Reported measurements

MnFeF5(H2O)2 (inverse weberite, frustrated, noncollinear) | lab-measured | magnetic order ferrimagnetic